Cu3YTe3
Energy gap: 0.72 eV

YMoB4
Energy gap: 0.28 eV

CuY3GeS7
Energy gap: 2.12 eV

Y6Si2.5S14
Energy gap: 2.4 eV